Sc (298 K) | measured | cohesive energy 90 kcal/mol
Rb (heat of atomisation) | measured | cohesive energy 20 kcal/mol
Ag (Fm-3m, fcc, enthalpy of atomization) | measured | cohesive energy 68 kcal/mol
Mo (sublimation enthalpy at 298 K, 298 K) | measured | cohesive energy 158 kcal/mol
VN | measured | cohesive energy 293 kcal/mol
Lu (hcp, heat of sublimation) | measured | cohesive energy 95 kcal/mol
Sn (Fd-3m, grey tin, diamond structure, enthalpy of atomisation at 298 K, 298 K) | measured | cohesive energy 72 kcal/mol
Ca (heat of sublimation at 0 K, 0 K) | measured | cohesive energy 43 kcal/mol
Sc (heat of sublimation at 298 K, 298 K) | measured | cohesive energy 91 kcal/mol
W (Im-3m, bcc, heat of sublimation) | measured | cohesive energy 200 kcal/mol
LiF (Fm-3m, rock-salt) | measured | cohesive energy 204 kcal/mol
LiCl (298 K) | measured | cohesive energy 163 kcal/mol
Ti (P63/mmc, hcp, heat of sublimation) | measured | cohesive energy 113 kcal/mol
CaSe (298 K) | measured | cohesive energy 191 kcal/mol
Gd (enthalpy of atomisation at 298 K, 298 K) | measured | cohesive energy 95 kcal/mol
Ca (enthalpy of atomisation at 298 K, 298 K) | measured | cohesive energy 43 kcal/mol
CdS (atomization energy per formula unit) | measured | cohesive energy 128 kcal/mol
Zn (heat of sublimation to free atoms, 298 K) | measured | cohesive energy 31 kcal/mol
P (heat of atomization at 300 K, 300 K) | measured | cohesive energy 80 kcal/mol
U (enthalpy of atomisation at 298 K, 298 K) | measured | cohesive energy 128 kcal/mol
Xe (solid, at 298.15 K or melting point, whichever is lower) | measured | cohesive energy 3.6 kcal/mol
W (bcc, heat of sublimation) | measured | cohesive energy 200 kcal/mol
Sb (enthalpy of formation of gaseous atoms at 298 K, 298 K) | measured | cohesive energy 63 kcal/mol
Cu (enthalpy of atomization at 300 K, 300 K) | measured | cohesive energy 81 kcal/mol
BeI2 (298 K) | measured | cohesive energy 166 kcal/mol